According to lab measurements, YAlO3 (middle principal value) has a refractive index of 1.938.